Laboratory data

compound, source, bond length [Å]
"LuVO4 (I41/amd, zircon, shorter of two Lu-O sets, for Lu-O, 298 K)", lab-measured, 2.262
"XeF2WOF4 (shorter of two Xe-F bonds, for Xe-F)", lab-measured, 1.89